TlBr0.457I0.543 (at 579.1 nm, 298 K) by measurement -> refractive index 2.6
Ca5(PO4)3F (at 588 nm, fluorapatite, natural crystal, in the basal plane) by measurement -> refractive index 1.6
Ca2Mn7Si10O28(OH)2(H2O)5 (at 589 nm, inesite, middle principal value) by measurement -> refractive index 1.6
Ca2Al2SiO7 (P-421m, at 589 nm, gehlenite, along c) by measurement -> refractive index 1.7
PbSbO2Cl (Cmcm, at 671 nm, nadorite, Li light, Harstig mine sample, greatest principal value) by measurement -> refractive index 2.4
Lu2O3 (film, at 500 nm) by measurement -> refractive index 2
Cu2Al2(AsO4)2(OH)4(H2O) (at 589 nm, luetheite, least principal value) by measurement -> refractive index 1.8
HgS (at 589 nm, cinnabar, along c) by measurement -> refractive index 3.3
Bi(UO2)O2(OH) (at 589 nm, uranosphaerite, least principal value) by measurement -> refractive index 2
H3PO4 (at 589 nm, greatest principal value) by measurement -> refractive index 1.5
Si (amorphous, extrapolated to zero photon energy with single-oscillator fit; dense self-ion-implanted, non-hydrogenated) by measurement -> refractive index 3.7
CsCr(SO4)2(H2O)12 (at 656 nm, alum, 279 to 285 K) by measurement -> refractive index 1.5
Cu20Pb21Cl42(OH)40 (I4/mmm, at 589 nm, cumengeite, in the basal plane) by measurement -> refractive index 2
PbCuSO4(OH)2 (at 589 nm, linarite, greatest principal value) by measurement -> refractive index 1.9
Fe3Al2Si3O12 (at 589 nm, almandine) by measurement -> refractive index 1.8
PbMoO4 (at 589 nm, wulfenite, along c) by measurement -> refractive index 2.3
C (at 550 nm, graphite) by measurement -> refractive index 2.7
BaTiO3 (at 550 nm, in the basal plane) by measurement -> refractive index 2.5
Zn(ClO4)2(H2O)6 (P6/mmm, at 589 nm, least principal value) by measurement -> refractive index 1.5
SiO2 (amorphous, film, CVD from SiCl2H2 + N2O at 900 C, contains chlorine) by measurement -> refractive index 1.5
ErCO3OH (at 589 nm) by measurement -> refractive index 1.6
Li2SiO3 (at 589 nm, middle principal value) by measurement -> refractive index 1.6
HgCl (at 589 nm, in the basal plane) by measurement -> refractive index 2
Be(OH)2 (P212121, at 589 nm, behoite (β), greatest principal value) by measurement -> refractive index 1.5
Mg3Si2O5(OH)4 (at 589 nm, antigorite, mean of principal indices) by measurement -> refractive index 1.6
CuFe4(SO4)6(OH)2(H2O)20 (at 589 nm, cuprocopiapite, least principal value) by measurement -> refractive index 1.6
Ba0.75Sr0.25Nb2O6 (at 633 nm) by measurement -> refractive index 2.3
Y2O3 (film, at 248 nm) by measurement -> refractive index 2.1
CuSO4(H2O)5 (at 589 nm, chalcanthite, triclinic, greatest principal value) by measurement -> refractive index 1.5
Cu3(CO3)2(OH)2 (at 589 nm, azurite) by measurement -> refractive index 1.7
H2O (ice, red light) by measurement -> refractive index 1.3
NaH(UO2)2(PO4)2(H2O)7 (at 589 nm, in the basal plane) by measurement -> refractive index 1.6